Values from experiment

When GaN is measured, the linear thermal expansion coefficient is 5.6 10⁻⁶/K.
When CaS (Fm-3m, rock salt, 298 K) is measured, the linear thermal expansion coefficient is 17 10⁻⁶/K.
Researchers measured Cu and found that its linear thermal expansion coefficient is 16 10⁻⁶/K.
Researchers measured Al2O3 (R-3c, α (corundum), 273 to 1273 K) and found that its linear thermal expansion coefficient is 8.4 10⁻⁶/K.
When Si3N4 (P63, β, along a, 273 to 773 K) is measured, the linear thermal expansion coefficient is 2.01 10⁻⁶/K.
When Mo3Al is measured, the linear thermal expansion coefficient is 7.7 10⁻⁶/K.
When CrOCl (FeOCl type, along a, 78 to 300 K) is measured, the linear thermal expansion coefficient is 3 10⁻⁶/K.
When NiAl2O4 (spinel, 1073 K) is measured, the linear thermal expansion coefficient is 8.1 10⁻⁶/K.
Researchers measured SiO2 (α-quartz, in the basal plane, 273 to 691 K) and found that its linear thermal expansion coefficient is 18.5 10⁻⁶/K.
When InBi (P4/nmm, B10 tetragonal, in the basal plane, 293 K) is measured, the linear thermal expansion coefficient is 61 10⁻⁶/K.
Researchers measured BaO (Fm-3m, NaCl type, mean coefficient on heating, labelled alpha-1000) and found that its linear thermal expansion coefficient is 12.8 10⁻⁶/K.
Researchers measured TiB2 (ceramic, hot pressed, 298 K) and found that its linear thermal expansion coefficient is 4.6 10⁻⁶/K.